When Pt (polycrystal, medium wire) is measured, the Young's modulus is 168.3 GPa.
Researchers measured Be (polycrystal, wire) and found that its Young's modulus is 300 GPa.
Researchers measured TiC (cubic) and found that its Young's modulus is 451 GPa.
Researchers measured BeO and found that its Young's modulus is 392 GPa.
Researchers measured SiC (ceramic, hot-pressed, >99% SiC) and found that its Young's modulus is 420 GPa.
Researchers measured SiC (ceramic, α, solid-state sintered, no glassy grain boundary phase) and found that its Young's modulus is 440 GPa.
Researchers measured Cu (Fm-3m, fcc) and found that its Young's modulus is 123 GPa.
Researchers measured Au (polycrystal, randomly oriented grains) and found that its Young's modulus is 80 GPa.